Laboratory data

composition	unit cell (measured)
Tl2Ba2CuO6 (ceramic, 2021, face-centred pseudo-tetragonal, Cu-rich starting composition, superlattice ignored, 298 K)	a = 5.463 Å, c = 23.161 Å